Reported measurements

compound	resistivity (measured) [μΩ cm]
TiGe2	20
Cu (300 K)	1.7
Cd (in the basal plane, 298 K)	6.9
Ag (DC conductivity, 298 K)	1.6
Hg (solid, solid, extrapolated to melting point)	20
Ir (300 K)	5.3
VC	59
Mg (P63/mmc, hcp (A3), 273 K)	4.3